{"formula": "(Na2O)7(P2O5)(V2O5)10(MoO3)8(H2O)48 (printed as specific gravity)", "source": "experimental", "density [g/cm³]": 2.7983}
{"formula": "Al2O3 (R-3c, corundum, synthetic, specific gravity)", "source": "experimental", "density [g/cm³]": 3.98}
{"formula": "Sb2S3 (stibnite, specific gravity of mineral)", "source": "experimental", "density [g/cm³]": 4.5}
{"formula": "K2CO3 (monoclinic, given as specific gravity)", "source": "experimental", "density [g/cm³]": 2.43}